Laboratory data

composition, source, elastic constant C11 [GPa]
"Fe (adiabatic, 298 K)", measured, 233.1
"NaNH4SeO4(H2O)2 (orthorhombic, 293 K)", measured, 28.63
CsGa(SeO4)2(H2O)12 (alum), measured, 25.3
Au, measured, 194
BaO, measured, 126
Y3Al5O12, measured, 333
"Fe (cubic, adiabatic, 298 K)", measured, 233
"SrCu2(BO3)2 (tetragonal, low temperature)", measured, 258
"Mg1.82Fe0.18SiO4 (Fd-3m, ringwoodite, anhydrous)", measured, 329
"Ti (hexagonal, 298 K)", measured, 162.4
Co2SiO4 (500 K), measured, 301.1
"PbTe (adiabatic, 298 K)", measured, 107.2
Zn (hexagonal), measured, 163.5
LiTaO3 (trigonal), measured, 229
"CdSe (P63mc, wurtzite)", measured, 74
Au, measured, 190
"InSb (F-43m, sphalerite, extrapolated to 0 K, 0 K)", measured, 69.18
"Mg1.8Fe0.2SiO4 (Fd-3m, ringwoodite, hydrous sample, water content not in formula)", measured, 298
"Ni (zero magnetic field, 298 K)", measured, 247
Mg, measured, 59.3
GaAs (293 K), measured, 118.8
"CsBr (Pm-3m, cesium chloride)", measured, 31
"Pb (Fm-3m, fcc, 298 K)", measured, 48.3
TaC0.9, measured, 500
Ni, measured, 246
RbI (295 K), measured, 25.8
"Eu8Ga16Ge30 (clathrate type-I, approximate value, 300 K)", measured, 99
Cu (298 K), measured, 169
"NaCl (Fm-3m, halite, 300 K)", measured, 48.57
"Zn (hexagonal, 298 K)", measured, 161.1
MnO (500 K), measured, 210.9
TaC, measured, 595